Reported measurements

BaSi2 (to amorphous) by measurement -> transition pressure 13 GPa
Cd0.52Zn0.48Te (F-43m, zincblende, to rock-salt (B1) structure) by measurement -> transition pressure 6.7 GPa